Experimental results

TiBr2 (298 K) | lab-measured | heat capacity 18.81 cal/(mol K)